Experimental results

As measured, Fe (Fm-3m, polycrystal, γ, for S, 1173 to 1523 K) is found to have an activation energy of diffusion of 53 kcal/mol.
As measured, Th (polycrystal, β, for Co) is found to have an activation energy of diffusion of 15.6 kcal/mol.
As measured, Zn0.996Cu0.004 (for Zn, along c) is found to have an activation energy of diffusion of 19 kcal/mol.
UN (Fm-3m, polycrystal, rock-salt, nitrogen-deficient UN(1-δ), for U, 1373 to 1873 K) was studied experimentally, and its activation energy of diffusion equals 60 kcal/mol.
Pb (self-diffusion, for Pb) was studied experimentally, and its activation energy of diffusion equals 28 kcal/mol.
As measured, Ni (for H) is found to have an activation energy of diffusion of 8.4 kcal/mol.
As measured, TiO2 (polycrystal, for Fe, 1043 to 1273 K) is found to have an activation energy of diffusion of 55 kcal/mol.
Cu (for Cu, 958 to 1335 K) was studied experimentally, and its activation energy of diffusion equals 47.1 kcal/mol.
As measured, Ti (Im-3m, polycrystal, β, lower-energy term of two listed, for P, 1223 to 1873 K) is found to have an activation energy of diffusion of 24.1 kcal/mol.
As measured, Co (polycrystal, for Pt, 1354 to 1481 K) is found to have an activation energy of diffusion of 66.7 kcal/mol.
Ti (polycrystal, β, low-energy term of two-exponential fit, for Nb, 1273 to 1923 K) was studied experimentally, and its activation energy of diffusion equals 34.9 kcal/mol.
ZnSb (for Sb, 673 to 756 K) was studied experimentally, and its activation energy of diffusion equals 41.6 kcal/mol.
Fe (polycrystal, γ, for Fe, 1444 to 1634 K) was studied experimentally, and its activation energy of diffusion equals 67.86 kcal/mol.
Fe0.8Ni0.2 (Fm-3m, gamma, chemical interdiffusion, for Ni, 1273 to 1563 K) was studied experimentally, and its activation energy of diffusion equals 76 kcal/mol.
Ti (γ, chemical diffusion, 5 at% U, for U, 1223 to 1348 K) was studied experimentally, and its activation energy of diffusion equals 30.2 kcal/mol.
As measured, Co (for Co) is found to have an activation energy of diffusion of 68 kcal/mol.
Fe (Fm-3m, γ (fcc), dilute, for V, 1373 to 1623 K) was studied experimentally, and its activation energy of diffusion equals 69.3 kcal/mol.
Al (Fm-3m, fcc, for Mg, 668 to 850 K) was studied experimentally, and its activation energy of diffusion equals 28.6 kcal/mol.
As measured, Ge (Fd-3m, diamond, for Ge, 1039 to 1201 K) is found to have an activation energy of diffusion of 68.5 kcal/mol.
Mg (chemical diffusion, for He, 673 to 848 K) was studied experimentally, and its activation energy of diffusion equals 36 kcal/mol.
Se (polycrystal, for S) was studied experimentally, and its activation energy of diffusion equals 6.2 kcal/mol.
Al (Fm-3m, fcc, 0.50 at% Si, for Si, 738 to 873 K) was studied experimentally, and its activation energy of diffusion equals 30.55 kcal/mol.
As measured, RbAl11O17 (β-alumina, for Rb, in the basal plane, 473 to 673 K) is found to have an activation energy of diffusion of 7.18 kcal/mol.
As measured, Ti (Im-3m, β, for Fe, 1173 to 1523 K) is found to have an activation energy of diffusion of 31.6 kcal/mol.
Li1.1V3O8 (γ vanadium bronze, for Li) was studied experimentally, and its activation energy of diffusion equals 7.2 kcal/mol.
SiO2 (amorphous, for O2, 1223 to 1351 K) was studied experimentally, and its activation energy of diffusion equals 27 kcal/mol.
As measured, Ni (fcc, for Ni) is found to have an activation energy of diffusion of 68 kcal/mol.
Zr (polycrystal, β, high-temperature term of two-exponential fit, for Mo, 1173 to 1908 K) was studied experimentally, and its activation energy of diffusion equals 68.55 kcal/mol.
Fe2Ti (polycrystal, for Fe, 1123 to 1373 K) was studied experimentally, and its activation energy of diffusion equals 75 kcal/mol.
As measured, Ni (for H, 576 to 967 K) is found to have an activation energy of diffusion of 8.4 kcal/mol.
As measured, Al (polycrystal, for Zn, 613 to 893 K) is found to have an activation energy of diffusion of 28.75 kcal/mol.
Ti (polycrystal, β, high-energy term of two-exponential fit, for Ta, 1187 to 1873 K) was studied experimentally, and its activation energy of diffusion equals 74 kcal/mol.